CaTi2O4 (powder) | measured | unit cell a = 9.74 Å, b = 9.99 Å, c = 3.15 Å
Cs2ZnSn3Se8 (orthorhombic) | measured | unit cell a = 7.81 Å, b = 12.65 Å, c = 18.37 Å
Mg14Nd2Y (Fm-3m, β fcc, precipitate in Mg alloy) | measured | unit cell a = 22 Å
TbNi0.6Ga3.4 (I4/mmm, BaAl4 type) | measured | unit cell a = 4.2 Å, c = 9.78 Å